Laboratory data

Ag0.926Cr0.926Sn1.074S4 (cubic, directly measured, below X-ray density) by measurement -> density 4.55 g/cm³
Fe2O(SO4)2(H2O)7 (amarantite, 298 K) by measurement -> density 2.2 g/cm³
ZnO (theoretical density) by measurement -> density 5.61 g/cm³
Pu (Fm-3m, δ, fcc, phase stable at 315-457 C) by measurement -> density 15.92 g/cm³
HfSi2 by measurement -> density 8 g/cm³
K (listed as specific gravity) by measurement -> density 0.86 g/cm³
Y2(SO4)3(H2O)8 (monoclinic) by measurement -> density 2.6 g/cm³
CaWO4 (scheelite, 298 K) by measurement -> density 6.06 g/cm³
CdPtCl6(H2O)3 (trigonal, 298 K) by measurement -> density 2.882 g/cm³
S8O by measurement -> density 2.13 g/cm³
NH2SO3H (298 K) by measurement -> density 2.126 g/cm³
TiC (theoretical full density) by measurement -> density 4.92 g/cm³